formula	smallest direct gap (measured) [eV]
ZrS3 (ZrSe3 type, E parallel to b, optical absorption, along b)	2.56
TlBr (Pm-3m, CsCl structure, X6+ to X6-, 4.2 K)	3.02
AlP (77 K)	3.62
TiO2 (I41/amd, film, anatase, sol-gel film, surface photovoltage)	3.6
Cu3N (film, deposited in pure N2 at 3.5 Pa, Tauc plot)	2.21
Cu3N (film, direct Tauc gap, N-rich film sputtered in N2+Ar at 5.0 Pa, surface oxidised, transmission)	1.9
Ag3AsS3 (proustite, E perpendicular to c, in the basal plane, 300 K)	2.12
PbTe (Fm-3m, rocksalt, direct, 300 K)	0.32
Cu3N (film, direct Tauc gap, N-rich film sputtered in pure N2 at 3.5 Pa, surface oxidised, transmission)	1.79
GaP (Γ valley, 300 K)	2.78
C (diamond, 298 K)	7.4
ZnSiP2 (to Gamma7c band; pseudodirect gaps lie lower, electroreflectance, 298 K)	2.96